## Na2SeO4 (298 K)
Measured results
formation enthalpy: -258 kcal/mol

## Ga2O3 (β, 298 K)
Measured results
formation enthalpy: -260.3 kcal/mol

## NbO2 (deformed rutile, third-law analysis of data at 1100-1300 K, 298.15 K)
Measured results
formation enthalpy: -187.8 kcal/mol

## K2CO3
Measured results
formation enthalpy: -274.4 kcal/mol

## Zn2SiO4 (willemite, 298 K)
Measured results
formation enthalpy: -391.9 kcal/mol

## Mn(IO3)2 (298 K)
Measured results
formation enthalpy: -161.3 kcal/mol

## Mo3Si (298 K)
Measured results
formation enthalpy: -27.82 kcal/mol

## CuSO4
Measured results
formation enthalpy: -178.7 kcal/mol

## Ni(OH)2 (298 K)
Measured results
formation enthalpy: -129.8 kcal/mol

## NaH (Fm-3m, rock-salt, 298 K)
Measured results
formation enthalpy: -13.8 kcal/mol

## Be2C (298 K)
Measured results
formation enthalpy: -28 kcal/mol

## KIO3
Measured results
formation enthalpy: -124.49 kcal/mol